Values from experiment

formula	diffusion prefactor D0 (measured) [cm²/s]
Zr (α, chemical diffusion, 1.15 at% Pu, for Pu, 973 to 1073 K)	11.1
Fe0.5Ni0.5 (polycrystal, for Ni, 1286 to 1508 K)	66
Si (intrinsic diffusivity, used in concentration-dependent diffusion relations, for As)	22.9
Fe (α, for N, 244 to 1146 K)	0.014
Fe (α, chemical diffusion, over solid solution range, for Mo, 1063 to 1458 K)	10
Fe (fcc, for C)	0.23
Fe (Fm-3m, γ, fcc, for Mo)	0.036
Si (for B)	16
Fe (Im-3m, bcc, with paramagnetic activation energy 250.6 kJ/mol, for Fe)	2.76
V (for V)	0.36
Cr (Im-3m, bcc, for O)	0.0001
Pt (dilute, for Fe)	0.025